As measured, SiC (ceramic, armour-grade tile, density 3.154 g/cm3) is found to have a shear modulus of 192 GPa.
As measured, Au (film, 1 um sputtered film on silicon, from fit to SAW dispersion) is found to have a shear modulus of 28.6 GPa.
CaMoO4 was studied experimentally, and its shear modulus equals 40 GPa.
As measured, Tb (P63/mmc, hcp) is found to have a shear modulus of 22.75 GPa.
MgSiO3 (polycrystal, bridgmanite (perovskite), 298 K) was studied experimentally, and its shear modulus equals 175 GPa.
Nb was studied experimentally, and its shear modulus equals 37 GPa.
As measured, B6O (ceramic, with <1% B2O3, extrapolated to zero porosity, 298 K) is found to have a shear modulus of 198 GPa.
LiTaO3 (trigonal, Hill average of single-crystal elastic constants, 298 K) was studied experimentally, and its shear modulus equals 92.02 GPa.
C (cubic, quasi-isotropic, 298 K) was studied experimentally, and its shear modulus equals 532.23 GPa.
Ni (commercial-purity wrought nickel, 298 K) was studied experimentally, and its shear modulus equals 75.8 GPa.
Fe2SiO4 (olivine, Hill average of single-crystal constants, 298 K) was studied experimentally, and its shear modulus equals 50.9 GPa.
As measured, SiO2 (amorphous, fused quartz, rounded representative value) is found to have a shear modulus of 30 GPa.
W (Voigt average of single-crystal constants) was studied experimentally, and its shear modulus equals 160 GPa.
As measured, CaSO4 (anhydrite) is found to have a shear modulus of 34 GPa.
Mo (298 K) was studied experimentally, and its shear modulus equals 119.49 GPa.
As measured, FeBO3 (trigonal, Hill average from measured single-crystal stiffnesses, 298 K) is found to have a shear modulus of 115.1 GPa.
As measured, Si (derived from measured stiffnesses, along [100]) is found to have a shear modulus of 79 GPa.
As measured, Mg1.86Fe0.14SiO4 (polycrystal, olivine) is found to have a shear modulus of 79.1 GPa.
C (diamond, relaxed, resolved on {111}<110> slip system) was studied experimentally, and its shear modulus equals 506.8 GPa.
Mg (annealed, 298 K) was studied experimentally, and its shear modulus equals 17 GPa.
As measured, Tl is found to have a shear modulus of 3 GPa.
Tl was studied experimentally, and its shear modulus equals 2.71 GPa.
As measured, Cd is found to have a shear modulus of 21 GPa.
As measured, Si (G12, shear between [110] and [-110], along [110]) is found to have a shear modulus of 50.9 GPa.